{"formula": "YF3 (orthorhombic, 298 K)", "source": "experimental", "heat capacity [cal/(mol K)]": 23}